What is the gap of SbI3(S8)3? It is 2.52 eV. CdAlInS4 has a 3.2 eV gap.